Experimental results

compound & method & bulk modulus [GPa] \\
\hline
Mg1.8Fe0.2SiO4 (Imma, wadsleyite, adiabatic, anhydrous) & experiment & 172 \\
NH4Cl (solid, adiabatic, 298 K) & experiment & 17.8 \\
Fe (polycrystal, 293 K) & experiment & 169.8 \\
CaF2 (Fm-3m, fluorite) & experiment & 81 \\